{"formula": "Si (Fd-3m, (111) face, diamond structure)", "source": "experimental", "Young's modulus [GPa]": 169}
{"formula": "Cu (commercial wire, typical value)", "source": "experimental", "Young's modulus [GPa]": 125}